According to lab measurements, Si (thick diode, with ErSi2) has a Schottky barrier for holes of 0.7 eV.
According to lab measurements, GaAs (p-type, with Au, 300 K) has a Schottky barrier for holes of 0.45 eV.
According to lab measurements, CdTe (p-type, with Au) has a Schottky barrier for holes of 0.78 eV.
According to lab measurements, AlAs (interface Fermi level relative to valence band maximum, with Au) has a Schottky barrier for holes of 0.96 eV.
In the laboratory, GaAs (vacuum cleaved, with Al, 77 K) shows a Schottky barrier for holes of 0.61 eV.
According to lab measurements, Si (p-type, with Cr) has a Schottky barrier for holes of 0.5 eV.
In the laboratory, GaP (p-type, with Au) shows a Schottky barrier for holes of 0.88 eV.
According to lab measurements, SiC (P63mc, 6H, p-type, with Al) has a Schottky barrier for holes of 1.71 eV.
According to lab measurements, InP ((100) face, p-type, in air, with Rh) has a Schottky barrier for holes of 0.31 eV.
According to lab measurements, Al0.48In0.52As (p-type, with Au) has a Schottky barrier for holes of 0.764 eV.
According to lab measurements, GaP (interface Fermi level relative to valence-band maximum, with Au) has a Schottky barrier for holes of 0.94 eV.
According to lab measurements, BaHf0.5Ti0.5O3 (amorphous, film, insulator, valence band maximum below TiN Fermi level, with TiN) has a Schottky barrier for holes of 3.4 eV.
In the laboratory, C (Fd-3m, (111) face, diamond, p-type, not corrected for image-force lowering, with Au) shows a Schottky barrier for holes of 2 eV.
In the laboratory, Si (p-type, with TaSi2) shows a Schottky barrier for holes of 0.52 eV.
According to lab measurements, C (Fd-3m, (001) face, diamond, vacuum annealed up to 1200 C, with Ni) has a Schottky barrier for holes of 0.8 eV.
According to lab measurements, Si (p-type Si, not corrected for image force, with Tb) has a Schottky barrier for holes of 0.63 eV.
In the laboratory, InP (in hydrogen, with Pt) shows a Schottky barrier for holes of 0.91 eV.
According to lab measurements, SiC (P63mc, 6H, p-type, CVD tungsten, annealed at 800 C for 2 h, ideality factor 1.2, with W, 298 K) has a Schottky barrier for holes of 1.57 eV.
In the laboratory, Si (p-type Si, polycrystalline metal, with ErSi1.7) shows a Schottky barrier for holes of 0.76 eV.
In the laboratory, GaSb (p-type) shows a Schottky barrier for holes of 0.07 eV.
In the laboratory, C (diamond, with Au, 300 K) shows a Schottky barrier for holes of 1.35 eV.
According to lab measurements, GaAs (vacuum cleaved, with Al, 300 K) has a Schottky barrier for holes of 0.63 eV.
In the laboratory, Si ((111) face, type-A interface, laterally homogeneous, with NiSi2) shows a Schottky barrier for holes of 0.45 eV.
In the laboratory, ZnSe (approximate value, with Au) shows a Schottky barrier for holes of 1 eV.